Measured properties

composition, source, Curie temperature [K]
(NH4)2CuCl4(H2O)2, measured, 0.701
Co17Y2, measured, 1199
"Ni2MnIn (Fm-3m, L2_1)", measured, 314
La0.67Pb0.33Mn0.85Co0.15O3, measured, 297
Fe3Al, measured, 773
"Fe2.985O4 (polycrystal, spinel, cation-deficient, oxidized magnetite)", measured, 810
Rh2MnSn (L21), measured, 412
Rh2MnSb (tetragonal), measured, 335